Experimental results

- ZnO (P63mc, film, wurtzite, E1, five-layer nanocrystalline film): zone-centre LO phonon (measured) 587.82 cm⁻¹
- GaAs (factorized oscillator fit): zone-centre LO phonon (measured) 292.8 cm⁻¹
- CuBr (ZnS structure): zone-centre LO phonon (measured) 165 cm⁻¹
- ZnO (P63mc, wurtzite, A1, bulk): zone-centre LO phonon (measured) 580 cm⁻¹